{"formula": "Fe0.73Ni0.247V0.023 (for Fe, 1273 to 1473 K)", "source": "experimental", "activation energy of diffusion [kcal/mol]": 55.2}